Measured properties

Experiment gives TaN (Fm-3m, NaCl type) a unit cell of a = 4.344 Å.

Experiment gives TaI5 (orthorhombic) a unit cell of a = 6.65 Å, b = 13.95 Å, c = 20.1 Å.

Experiment gives USn0.4Ni4.6 a unit cell of a = 6.854 Å.

Experiment gives Dy0.33Ho0.33Er0.33Ni (polycrystal, FeB type, 300 K) a unit cell of a = 7.014 Å, b = 4.14 Å, c = 5.435 Å.